composition & method & density [g/cm³] \\
\hline
NH3OHAl(SO4)2(H2O)12 (alum) & experiment & 1.672 \\
Ca2B14O20(OH)6(H2O)5 (P21/c, ginorite) & experiment & 2.14 \\
Ba(UO2)3(SeO3)2(OH)4(H2O)3 (Pmna, guilleminite, calculated from X-ray cell) & experiment & 5.08 \\
Cd0.66Mn2.34Fe(PO4)3 (C2/c, alluaudite, X-ray density, 293 K) & experiment & 4.019 \\
HfAl2 & experiment & 7.532 \\
Cu2S (P63/mmc, hexagonal chalcocite) & experiment & 5.8 \\
KHCO3 (P21/c, kalicinite, synthetic, specific gravity) & experiment & 2.17 \\
Na2SO4 (V, 298 K) & experiment & 2.664 \\
S (native sulphur) & experiment & 2 \\
UO2 (uraninite) & experiment & 10.6 \\
Zn(OH)2 & experiment & 3.03 \\
KAlSiO4 (kalsilite) & experiment & 2.618 \\
Al4(OH)8Si4O10 (nacrite) & experiment & 2.602 \\
CoP & experiment & 6.24 \\
Cr2FeO4 (cubic, 293 K) & experiment & 4.97 \\
Th2N2(NH) (powder, monoclinic, directly measured, not X-ray) & experiment & 9.88 \\